Measured properties

PbNb4O11 (at 532.1 nm, along c, 298 K) by measurement -> refractive index 2.4
(NH4)3La(SO4)3 (least principal value) by measurement -> refractive index 1.6
(NH4)2MnF5 (at 589 nm, least principal value) by measurement -> refractive index 1.5
Al2O3 (at 3000 nm, sapphire, 298 K) by measurement -> refractive index 1.7
HfO2 (film, at 250 nm) by measurement -> refractive index 2.3
Na0.8Ca0.2Al1.2Si2.8O8 (at 589 nm, oligoclase (plagioclase, triclinic), middle principal value) by measurement -> refractive index 1.5
ZnS (at 600 nm, hexagonal, 6mm, along c) by measurement -> refractive index 2.4
Mg3Si4O10(OH)2 (talc, orientation-averaged, visible, relative to air) by measurement -> refractive index 1.6
HFeO2 (at 589 nm, goethite, middle principal value) by measurement -> refractive index 2.4
NaCl (infrared window material) by measurement -> refractive index 1.5
CdTe (at 253 nm) by measurement -> refractive index 2.5
Ca3(B3O3(OH)6)2(H2O)2 (C2/c, at 589 nm, nifontovite, middle principal value) by measurement -> refractive index 1.6
NaHSi2O4(OH)2(H2O)2 (at 589 nm, kanemite) by measurement -> refractive index 1.5
CdSe (at 1000 nm, hexagonal, along c, 298 K) by measurement -> refractive index 2.6
LiNbO3 (R3c, at 633 nm, near-stoichiometric composition, in the basal plane) by measurement -> refractive index 2.3
MgO (at 589 nm, periclase, 293 K) by measurement -> refractive index 1.7
Be3Al2Si6O18 (P6/mcc, at 589 nm, beryl, natural emerald (Poona, Australia), Cr-bearing, in the basal plane) by measurement -> refractive index 1.6
NaAlSi3O8 (at 589 nm, albite, middle principal value) by measurement -> refractive index 1.5
Mg6Cr2(CO3)(OH)16(H2O)4 (P63/mmc, at 589 nm, barbertonite, along c) by measurement -> refractive index 1.5
SiO2 (amorphous, at 630 nm, vitreous silica) by measurement -> refractive index 1.5
TeO2 (at 633 nm, in the basal plane) by measurement -> refractive index 2.3
MnF2 (at 632.8 nm, in the basal plane) by measurement -> refractive index 1.5
Ag3Br2I (at 589 nm) by measurement -> refractive index 2.3
Al2SiO5 (at 589 nm, sillimanite, greatest principal value) by measurement -> refractive index 1.7